When Sm2Co14BH3.6 (P42/mnm) is measured, the magnetic order is ferromagnetic.